Values from experiment

[experimental] Fe0.5Ni0.5 (polycrystal, chemical interdiffusion coefficient, for Ni, 1193 to 1573 K): activation energy of diffusion = 254.9 kJ/mol
[experimental] Nb0.80U0.20 (polycrystal, for Nb, 1823 to 2073 K): activation energy of diffusion = 383.1 kJ/mol